Experimental results

composition, source, Young's modulus [GPa]
"Mg (polycrystal, sintered and extruded, 98.5% purity)", experimental, 45
Cr7C3, experimental, 372